Values from experiment

Q: What electron–phonon coupling constant has been measured for La0.75Al0.25 (amorphous, from thermopower enhancement, melt-spun)?
A: 0.96.

Q: What electron–phonon coupling constant has been measured for Ga (amorphous, approximate, strongly disordered)?
A: 2.

Q: What electron–phonon coupling constant has been measured for TaS2 (1T, incommensurate CDW phase, (001) surface, from Debye-Waller slope)?
A: 0.61.

Task: give the experimental result for WRe3 (I-43m, α-Mn type).
Answer: electron–phonon coupling constant 0.74